Values from experiment

compound, source, static permittivity
"ZnO (free (constant stress), along c)", measured, 13